{"formula": "In2O3 (3d5/2, for In)", "source": "experimental", "core-level binding energy [eV]": 444.9}
{"formula": "K (L3, for K)", "source": "experimental", "core-level binding energy [eV]": 294}